Values from experiment

formula & method & unit cell \\
\hline
YAlO3 (orthorhombic perovskite) & experiment & a = 5.329 Å, b = 7.37 Å, c = 5.179 Å \\